composition & method & thermal conductivity [W/(m K)] \\
\hline
In (200 K) & experiment & 90 \\
NH4Br (solid, 298 K) & experiment & 2.5 \\
Sb2Te3 (film, magnetron sputtered film, total, 298 K) & experiment & 0.37 \\
Sn (superconducting state; typical value, depends on purity and specimen size, 0.2 K) & experiment & 0.4 \\
Al2O3 (ceramic, density 3.60 g/cm3, not fully dense) & experiment & 17 \\
Ni (373 K) & experiment & 84 \\
Ni (900 K) & experiment & 66 \\
C (Fd-3m, diamond, undoped, 298 K) & experiment & 2000 \\
Cd (P63/mmc, hcp, 293 K) & experiment & 92 \\
NaCl (polycrystal, rock salt, pressed at 8,000 atm, 273 K) & experiment & 6.3 \\
TiB2 (ceramic, hot-pressed at 1700 C, no additive, 473 K) & experiment & 69 \\
H2O (ice, 263 K) & experiment & 2.3 \\
TiB2 (ceramic, 1073 K) & experiment & 80 \\
BN (ceramic, parallel to pressing direction, 2.08 g/cm3, contains 6% B2O3, 973 K) & experiment & 16 \\
Se (amorphous, 173.2 K) & experiment & 0.23 \\
Th (1000 K) & experiment & 57 \\
Bi0.95Sb0.05 (lattice part, binary direction, along a, 80 K) & experiment & 3.7 \\
Co (100 K) & experiment & 160 \\
Si3N4 (ceramic, hot pressed, typical value) & experiment & 30 \\
TiO2 (polycrystal, sample density 4.175 g/cm3, 300 K) & experiment & 8.4 \\
Au0.504Ag0.496 (approximate, composition converted from wt%, 373 K) & experiment & 89 \\
SrCl2 (ceramic, 99% dense, hot pressed with 3 vol% TiO2, corrected for radiation and TiO2, 700.51 K) & experiment & 0.9 \\
Cu (oxygen-free copper, 298 K) & experiment & 394 \\
BaO (100 K) & experiment & 6 \\
Hg (solid, 200 K) & experiment & 32 \\
Bi (250 K) & experiment & 8.6 \\
Al6Si2O13 (ceramic, mullite, 1273 K) & experiment & 3.3 \\
W (bcc, 293 K) & experiment & 155 \\
TaBe12 (tetragonal, 1144 K) & experiment & 19 \\
Al2O3 (ceramic, 99% Al2O3 ceramic, about 3.79 g/cm3) & experiment & 25 \\
Al2O3 (ceramic, purity above 99.5%, 773 K) & experiment & 12 \\
Cd (200 K) & experiment & 99 \\